Laboratory data

- Au4Cl8 (bridging Au(I)-Cl, for Au-Cl): bond length (measured) 2.3 Å